Experimental results

Be3Al2Si6O18 (at 589 nm, beryl, natural emerald, trace Cr, Gachala Colombia, in the basal plane) by measurement -> refractive index 1.576
TiO2 (I41/amd, at 589 nm, anatase, middle principal value) by measurement -> refractive index 2.561
As2Se3 (amorphous, at 1200 nm) by measurement -> refractive index 2.88
CaMgSi2O6 (at 589 nm, diopside, violet-blue variety violane, greatest principal value) by measurement -> refractive index 1.701
KCl (at 10000 nm) by measurement -> refractive index 1.4564
Y2O3 (film, optical coating) by measurement -> refractive index 1.82
Ge (at 2480 nm) by measurement -> refractive index 4.074
Be3Al2Si6O18 (P6/mcc, at 589 nm, beryl, Linde hydrothermal synthetic emerald, Cr-doped, in the basal plane) by measurement -> refractive index 1.578
CaCO3 (R-3c, powder, at 589 nm, calcite, average over orientations) by measurement -> refractive index 1.59
ZnSe (wavelength not stated; range 0.6-20 um) by measurement -> refractive index 2.49
Y2O3 (ceramic, hot-pressed with a few percent ThO2) by measurement -> refractive index 1.92
K2SO4 (at 589 nm, arcanite, least principal value, 298 K) by measurement -> refractive index 1.494